[measured] Tm2O3 (298 K): standard entropy = 139.7 J/(mol K)
[measured] KIO4 (I41/a, 298 K): standard entropy = 176 J/(mol K)
[measured] Mn3O4 (hausmannite, 298.15 K): standard entropy = 164.1 J/(mol K)
[measured] TiO2 (P42/mnm, rutile, 298 K): standard entropy = 50.52 J/(mol K)
[measured] FeCO3 (trigonal): standard entropy = 96 J/(mol K)
[measured] NH4I: standard entropy = 117.15 J/(mol K)
[measured] NaF (Fm-3m, villiaumite): standard entropy = 51.3 J/(mol K)
[measured] BaO (Fm-3m, NaCl type, 298 K): standard entropy = 70.3 J/(mol K)
[measured] Hg2Br2 (tetragonal): standard entropy = 218 J/(mol K)
[measured] Ca5(PO4)3F (fluorapatite, 298 K): standard entropy = 387.86 J/(mol K)
[measured] CdCl2 (R-3m, C19, 298.15 K): standard entropy = 115.7 J/(mol K)
[measured] UN (cubic, 298 K): standard entropy = 62.5 J/(mol K)
[measured] AgI (298 K): standard entropy = 114.22 J/(mol K)
[measured] S (Fddd, orthorhombic, 298 K): standard entropy = 31.88 J/(mol K)
[measured] TlNO3 (298 K): standard entropy = 159.8 J/(mol K)
[measured] SrBr2(H2O)6 (298 K): standard entropy = 405.85 J/(mol K)
[measured] NaCl (halite, 298 K): standard entropy = 72.14 J/(mol K)
[measured] P (α white, 298 K): standard entropy = 41.09 J/(mol K)
[measured] Tl (298 K): standard entropy = 64.2 J/(mol K)
[measured] Mg2SiO4 (forsterite, 298.15 K): standard entropy = 94.11 J/(mol K)
[measured] VF4 (298 K): standard entropy = 121.34 J/(mol K)
[measured] Se (298 K): standard entropy = 42.27 J/(mol K)
[measured] LiN3 (298 K): standard entropy = 71.76 J/(mol K)
[measured] Fe2O3 (trigonal): standard entropy = 87 J/(mol K)